Researchers measured Ti (Im-3m, β (bcc), for N) and found that its activation energy of diffusion is 141.5 kJ/mol. Researchers measured Zn (for Ni, in the basal plane, 564 to 664 K) and found that its activation energy of diffusion is 121.5 kJ/mol. Researchers measured Mo0.945W0.055 (chemical interdiffusion, composition converted from wt%, for W, 2273 to 2773 K) and found that its activation energy of diffusion is 490.7 kJ/mol. When Fe (Fm-3m, γ, for Mn) is measured, the activation energy of diffusion is 276 kJ/mol. When BeO (for O) is measured, the activation energy of diffusion is 285 kJ/mol. Researchers measured Fe (Fm-3m, γ, fcc, for As) and found that its activation energy of diffusion is 246.6 kJ/mol. When Cu (for Ga, 1153 to 1353 K) is measured, the activation energy of diffusion is 192.68 kJ/mol. Researchers measured KAl2(AlSi3O10)(OH)2 (muscovite, 4He, natural mineral, for He) and found that its activation energy of diffusion is 87 kJ/mol.